Measured properties

## Ca0.49Mn0.50Mg0.01CO3 (kutnahorite, B site, mixed Ca/Mn occupancy, disordered, for Mn-O)
Experimental results
bond length: 2.267 Å

## MgNH4PO4(H2O)6 (Pmn21, struvite, Mg-O(W1), for Mg-O)
Experimental results
bond length: 2.108 Å

## Au (at the melting point, for Au-Au, 1338 K)
Experimental results
bond length: 2.93 Å

## Mg2SiO4 (Pnma, forsterite, Si-O(3) bond, uncorrected for thermal motion, for Si-O, 1873 K)
Experimental results
bond length: 1.628 Å